| formula | reflectance [%], measured |
|---|---|
| Fe3S4 (Fd-3m, at 640 nm, greigite, polished section, natural mineral) | 33.9 |
| FeTiO3 (R-3, at 1000 nm, ilmenite, mean over natural grains, unpolarised, in air) | 17.4 |